Laboratory data

Experiment gives Zn (polycrystal, textured drawn bar, 45 deg from bar axis) a longitudinal speed of sound of 3.86 km/s.

Experiments find that Mg3Al2Si3O12 (pyrope) has a longitudinal speed of sound of 9.12 km/s.

Experiments find that Mg2Al14O23 (Fd-3m, spinel, Hill average from single-crystal constants, 298 K) has a longitudinal speed of sound of 9.929 km/s.

Experiment gives InAs a longitudinal speed of sound of 4.35 km/s.

Experiments find that Mg1.8544Fe0.1456SiO4 (olivine, along [010]) has a longitudinal speed of sound of 7.72 km/s.

Experiment gives NaCl (Fm-3m, halite) a longitudinal speed of sound of 4.5 km/s.

Experiment gives B4C (ceramic, hot pressed, 99.5% dense) a longitudinal speed of sound of 13.49 km/s.

Experiment gives FeS2 (Pa-3, pyrite) a longitudinal speed of sound of 8.4 km/s.